[lab-measured] CaO: linear thermal expansion coefficient = 13.7 10⁻⁶/K
[lab-measured] Zr2SC (polycrystal, 211 MAX phase): linear thermal expansion coefficient = 8.8 10⁻⁶/K
[lab-measured] SiO2 (amorphous, vitreous silica aged at 1000 C, 293 K): linear thermal expansion coefficient = 0.5 10⁻⁶/K
[lab-measured] GaAs (cubic): linear thermal expansion coefficient = 5.9 10⁻⁶/K